PbGa4S7 is characterized by a forbidden gap of 3.08 eV.

The valence and conduction bands of K2BaSnS4 are separated by 3.09 eV.

The forbidden gap of Pb7S2Br10 (2.0 eV) is narrower than that of As4S4 (2.5 eV).

Ag2PbGeS4 is a semiconductor with a forbidden gap of around 1.68 eV.

Ag3SbS3 has a forbidden gap of about 1.8 eV.

It takes 1.38 eV to lift an electron across the forbidden gap of Ag2HgSnS4.

SnS is a semiconductor whose forbidden gap is 1.08 eV.

Ag7PbP3S12 has a 2.09 eV forbidden gap.

Another example is Ag2MnSnS4, with a forbidden gap of about 2.0 eV.